Measured properties

composition & method & Poisson's ratio \\
\hline
In (A6) & experiment & 0.45 \\
CaMg(CO3)2 (R-3, dolomite) & experiment & 0.3 \\